## Ti (heat of atomization)
Experimental results
cohesive energy: 469 kJ/mol